Measured properties

As measured, Ga2O3 (β, E2 trap, Fe on Ga site, Czochralski crystal, for Fe) is found to have a defect level below the conduction band of 0.74 eV.